Experimental results

| composition | Poisson's ratio, measured |
|---|---|
| KMgF3 (Pm-3m, cubic perovskite, Hill average of single-crystal elastic constants, 293 K) | 0.23 |
| Al2O3 (R-3c, ceramic, α (corundum), 99.9% pure) | 0.22 |
| Al2O3 (ceramic, 99.9% alumina, 298 K) | 0.22 |
| Ni (polycrystal, commercially pure nickel, grade Ni200, 373 K) | 0.28 |
| Al2O3 (polycrystal, high-density, porosity below 5%, 298 K) | 0.26 |
| Pb (polycrystal, 300 K) | 0.42 |
| B (fiber) | 0.21 |
| B4C (ceramic, derived from measured sound speeds) | 0.16 |
| Re (polycrystal, 298 K) | 0.29 |
| KAlSi3O8 (orthoclase, isotropic mean value for mineral) | 0.31 |
| Na (cubic, 298 K) | 0.38 |
| MnO (Fm-3m, rock salt, Hill average of single-crystal constants, 303 K) | 0.31 |
| BN (polycrystal, cubic, 298 K) | 0.12 |
| CaMgSi2O6 (C2/c, polycrystal, diopside, quasi-isotropic average) | 0.26 |
| Mo (300 K) | 0.32 |
| Pt0.697Ir0.303 (1073 K) | 0.36 |